{"formula": "CoTlPO4 (tridymite-like, monoclinic)", "source": "measured", "monoclinic angle β [°]": 90.53}
{"formula": "ZnTl2(PO3)4", "source": "measured", "monoclinic angle β [°]": 102.66}
{"formula": "Gd10Cl18C4", "source": "measured", "monoclinic angle β [°]": 119.86}
{"formula": "Ba2PrBiO6 (polycrystal, monoclinic B-site ordered double perovskite)", "source": "measured", "monoclinic angle β [°]": 89.73}